Laboratory data

formula & method & monoclinic angle β [°] \\
\hline
NaCa2Mg4Al3Si6O22(OH)2 (pargasite) & experiment & 105.2 \\
LiSiON (β, monoclinic) & experiment & 90.51 \\
YbBr3(H2O)6 (monoclinic) & experiment & 93.43 \\
LiAlSi4O10 (petalite, Pc setting) & experiment & 112.4 \\
LaPt2Ge2 & experiment & 90.72 \\
Am(IO3)3 (α) & experiment & 100.12 \\
CsHSO4 (powder, III) & experiment & 101.51 \\
Nd2(WO4)3 & experiment & 109.65 \\
K3In(PO4)2 (monoclinic) & experiment & 90.124 \\
SrTeO3 (monoclinic) & experiment & 114.33 \\
FeSO4(H2O) (szomolnokite) & experiment & 118.7 \\
FeTiH1.9 (γ (monoclinic)) & experiment & 97.1 \\
Gd3Br(SiS4)2 & experiment & 99.26 \\
SnI2 & experiment & 92 \\
Ca5(SiO4)2CO3 (spurrite) & experiment & 101.32 \\
Mg3Si4O10(OH)2 (talc, monoclinic) & experiment & 99.5 \\